Experimental results

LuFe11TiN (nitrogen content approximate, 4.2 K) by measurement -> saturation moment per atom 1.7 μB
Pd0.8822Ni0.1178 by measurement -> saturation moment per atom 0.26 μB
Fe (saturation moment) by measurement -> saturation moment per atom 2.22 μB
La0.60Ba0.40MnO3 (perovskite, maximum field 2 T, 10 K) by measurement -> saturation moment per atom 0.658 μB
Fe3O4 (inverse spinel, from spontaneous magnetisation, T approaching 0 K, 0 K) by measurement -> saturation moment per atom 0.586 μB
Y(Co0.86Al0.14)2 by measurement -> saturation moment per atom 0.0539 μB
NdCo10SiC0.5 (I41/amd, powder, BaCd11 type, 4.2 K) by measurement -> saturation moment per atom 0.722 μB
Nd3Co3Ni10B2 (1.5 K) by measurement -> saturation moment per atom 0.717 μB
Co2TiAl (Fm-3m, L2_1) by measurement -> saturation moment per atom 0.177 μB
Gd2Fe17 by measurement -> saturation moment per atom 1.2 μB
Fe0.5Co0.5 (extrapolated to 0 K) by measurement -> saturation moment per atom 2.42 μB
ErFe4B (in 2 T, 4.2 K) by measurement -> saturation moment per atom 0.35 μB